AlN by measurement -> thermal conductivity 2.8 W/(cm K)
KBr (84.6 K) by measurement -> thermal conductivity 0.122 W/(cm K)
SiC (298 K) by measurement -> thermal conductivity 2.2 W/(cm K)
Zr (purity at least 99.9%, 1000 K) by measurement -> thermal conductivity 0.237 W/(cm K)
AlN (P63mc, ceramic, wurtzite, hot-pressed, 473 K) by measurement -> thermal conductivity 0.301 W/(cm K)
Ag (Fm-3m, fcc, 273 K) by measurement -> thermal conductivity 4.184 W/(cm K)
Cu (purity at least 99.9%, 1000 K) by measurement -> thermal conductivity 3.57 W/(cm K)
Hf (hcp, 323 K) by measurement -> thermal conductivity 0.223 W/(cm K)
ThO2 (face-centered cubic, 373 K) by measurement -> thermal conductivity 0.1 W/(cm K)
PbZrO3 (ceramic, 74.5% dense, measured in vacuum, 428.2 K) by measurement -> thermal conductivity 0.013 W/(cm K)
Zr (1400 K) by measurement -> thermal conductivity 0.257 W/(cm K)
Ir (20 K) by measurement -> thermal conductivity 19 W/(cm K)
Rh (500 K) by measurement -> thermal conductivity 1.4 W/(cm K)
GaAs (solid at the melting point, 1511 K) by measurement -> thermal conductivity 0.07 W/(cm K)
CdS (P63mc, wurtzite, 298 K) by measurement -> thermal conductivity 0.16 W/(cm K)
GaN (P63mc, wurtzite, 300 K) by measurement -> thermal conductivity 2.25 W/(cm K)